Measured properties

Li2PdO2 (Immm, Li2CuO2 type, X-ray density) by measurement -> density 4.85 g/cm³
SiC (β (fcc)) by measurement -> density 3.17 g/cm³
Cu2O (293 to 298 K) by measurement -> density 6 g/cm³
ScBr3 (R-3, FeCl3 type, 298 K) by measurement -> density 3.93 g/cm³
C (Fd-3m, diamond) by measurement -> density 3.517 g/cm³
Rb4Th(NCS)8(H2O)2 (298 K) by measurement -> density 2.484 g/cm³
NaCl (halite, from specific gravity) by measurement -> density 2.17 g/cm³
ZrSiO4 (I41/amd, zircon, from specific gravity, non-metamict) by measurement -> density 4.7 g/cm³
B4C (R-3m, rhombohedral) by measurement -> density 2.52 g/cm³
RbBr (300 K) by measurement -> density 3.349 g/cm³
CaMg(SiO3)2 (diopside, natural gem material, some Fe replacing Mg) by measurement -> density 3.29 g/cm³
NaPO3 (amorphous, glass, 293 K) by measurement -> density 2.484 g/cm³
FeAs2 (Pnnm, loellingite, from unit cell) by measurement -> density 7.472 g/cm³
SiO2 (quartz, natural, 298 K) by measurement -> density 2.647 g/cm³
BaAl10MgO17 (Eu-doped) by measurement -> density 3.77 g/cm³
Fe6(PO4)4(OH)6(H2O)7 (tinticite) by measurement -> density 2.82 g/cm³
CsGaGeS4 (monoclinic, calculated from X-ray cell) by measurement -> density 3.324 g/cm³
Cu6Sb (horsfordite) by measurement -> density 8.812 g/cm³
FeS2 (Pa-3, pyrite, specific gravity of natural mineral) by measurement -> density 5.02 g/cm³
NiSb2 (Pnnm, marcasite, 298 K) by measurement -> density 7.984 g/cm³
Mn2O3 (cubic) by measurement -> density 4.81 g/cm³
NH4IO4 (tetragonal, 291 K) by measurement -> density 3.056 g/cm³
SnO2 (cassiterite, listed as specific gravity) by measurement -> density 7 g/cm³
NiAs (niccolite) by measurement -> density 7.6 g/cm³
NiTe2 (melonite) by measurement -> density 7.72 g/cm³
C (amorphous, film, tetrahedral amorphous carbon (ta-C), 80% sp3, hydrogen-free) by measurement -> density 2.9 g/cm³
CaCO3 (ground marble or limestone) by measurement -> density 2.71 g/cm³
CrS (hexagonal) by measurement -> density 4.85 g/cm³
BaSO4 (barite) by measurement -> density 4.48 g/cm³
Mo2S3 (288 K) by measurement -> density 5.91 g/cm³
Au (printed as specific gravity) by measurement -> density 19.32 g/cm³
PuC by measurement -> density 13.6 g/cm³